Values from experiment

In the laboratory, SiC (F-43m, 3C, 298 K) shows a static permittivity of 9.7.
In the laboratory, RbH2AsO4 (unclamped, along c) shows a static permittivity of 27.
According to lab measurements, HfO2 (approximate value) has a static permittivity of 21.
According to lab measurements, BeO (ceramic, at 1 MHz) has a static permittivity of 7.1.
In the laboratory, Ba4Sm8.33EuTi18O54 (ceramic, at microwave frequency) shows a static permittivity of 79.
According to lab measurements, Pb(Zn0.3333Nb0.6667)0.955Ti0.045O3 (perpendicular to [001] poling axis, constant stress, multidomain, in the basal plane, 298 K) has a static permittivity of 3100.
According to lab measurements, PbZr0.55Ti0.45O3 (ceramic) has a static permittivity of 600.
According to lab measurements, TiO2 (P42/mnm, rutile, at 100 kHz, along c, 298 K) has a static permittivity of 170.
In the laboratory, Mn(NH4)2(SO4)2(H2O)6 (second principal value, monoclinic crystal) shows a static permittivity of 5.9.
According to lab measurements, Ba2Co2Fe12O22 (ceramic, Y-type hexagonal ferrite, at 1.5 GHz, sintered at 1000 C with 3 wt% Bi2O3 additive) has a static permittivity of 9.5.
According to lab measurements, LiTaO3 (unclamped, along c) has a static permittivity of 45.
According to lab measurements, Ga2O3 (β, monoclinic) has a static permittivity of 10.
In the laboratory, TiO2 (ceramic, microwave frequency) shows a static permittivity of 104.
In the laboratory, BeO (ceramic, at 1 MHz, 99.5% BeO ceramic, 298 K) shows a static permittivity of 6.5.
According to lab measurements, BaTiO3 (ceramic, oxalate-route powder, sintered at 1300 C, density 5.83 g/cm3, 293 K) has a static permittivity of 3150.
In the laboratory, Ti0.925Zr0.075O2 (P42/mnm, ceramic, rutile, microwave frequency, about 93% dense) shows a static permittivity of 103.
According to lab measurements, ZnS (bulk value) has a static permittivity of 8.3.
In the laboratory, KNbO3 (unclamped, ferroelectric mm2 phase, along b) shows a static permittivity of 1000.
According to lab measurements, Dy2BaCuO5 (ceramic, at 10.56 GHz) has a static permittivity of 15.
According to lab measurements, Na0.49Bi0.49Ba0.02TiO3 (rhombohedral perovskite, poled, at 10 kHz, pseudocubic axes, along [001], 298 K) has a static permittivity of 430.
According to lab measurements, ZnO (unclamped, in the basal plane, 298 K) has a static permittivity of 9.3.
In the laboratory, Na2CO3(H2O)10 (at 60 MHz, 298 K) shows a static permittivity of 5.3.
In the laboratory, Nd2O3 (film, thin film) shows a static permittivity of 12.
According to lab measurements, CuI has a static permittivity of 7.1.